Values from experiment

LiTaO3 | lab-measured | piezoelectric coefficient e22 1.7 C/m²